Reported measurements

Measurements on Ag3Pb10Sb11S28 (owyheeite, monoclinic, calculated from X-ray cell) yield a density of 5.86 g/cm³.

Measurements on Am (printed as specific gravity) yield a density of 13.67 g/cm³.